Experimental results

| formula | formation enthalpy [kJ/mol], experimental |
|---|---|
| Nb2N (hexagonal, 298 K) | -253.1 |
| SiC (hexagonal, alpha, 298.15 K) | -62.8 |
| CoO (298 K) | -239.7 |
| ThSi (298 K) | -126 |
| K2SeO4 (orthorhombic) | -1120 |
| SrS | -453 |
| Al2O3 (298 K) | -1672 |
| LiI (298 K) | -271.26 |
| TaC0.734 (298 K) | -114.4 |
| Ca2SiO4 (Pnnm, β, 298 K) | -2255 |
| Pb4SiO6 (298 K) | -1805.1 |
| Ti0.33H0.67 | -42 |
| CaF2 (fluorite, 298 K) | -1214 |
| PbS (galena) | -97.7 |
| HBO2 (Pnma, orthorhombic, HBO2-III, 298.15 K) | -789 |
| Mo2S3 (298 K) | -387 |